Researchers measured Cu (approximate, after irradiation, for Cu) and found that its Frenkel pair formation energy is 5.5 eV.
Researchers measured AgBr (approximate, cation Frenkel, for Ag) and found that its Frenkel pair formation energy is 1.2 eV.
When TiO2 (P42/mnm, rutile, cation Frenkel pair, from mass-action constants at only two temperatures, 1200 and 1350 C, for Ti) is measured, the Frenkel pair formation energy is 4.7 eV.
Researchers measured SrF2 (Fm-3m, CaF2 type, for F) and found that its Frenkel pair formation energy is 2.5 eV.